Values from experiment

By experiment, one obtains for LaRu4Sb12 (Im-3, filled skutterudite) a bulk modulus of 98 GPa.

Measurements on Zn (isothermal, 300 K) yield a bulk modulus of 58 GPa.

By experiment, one obtains for Zn (P63/mmc, hcp) a bulk modulus of 60 GPa.

By experiment, one obtains for BaO (Fm-3m, rock salt, isothermal, 298 K) a bulk modulus of 60 GPa.